compound, source, unit cell
ZrSi2 (ZrSi2 type), experimental, "a = 3.724 Å, b = 14.76 Å, c = 3.67 Å"
Bi2Sr2CuO6 (orthorhombic Bi-2201), experimental, "a = 5.36 Å, b = 5.37 Å, c = 24.62 Å"
"Ta2O5 (hexagonal δ, PDF 18-1304 cell)", experimental, "a = 7.24 Å, c = 11.61 Å"
AlO(OH) (boehmite), experimental, "a = 3.69 Å, b = 12.2 Å, c = 2.86 Å"
Mn10Sb2As2Si2O24 (parwelite), experimental, "a = 10.048 Å, b = 19.418 Å, c = 9.735 Å"
"Be3N2 (cubic, Mn2O3 type)", experimental, a = 8.15 Å
"KH2PO4 (I-42d, tetragonal)", experimental, "a = 7.453 Å, c = 6.972 Å"
"Te (P3121, A8, 293 K)", experimental, "a = 4.457 Å, c = 5.929 Å"